MoB (HV 0.05 (50 gf load)) was studied experimentally, and its Vickers hardness equals 2500 kgf/mm².
Mg2Si (Fm-3m, antifluorite, microhardness) was studied experimentally, and its Vickers hardness equals 460 kgf/mm².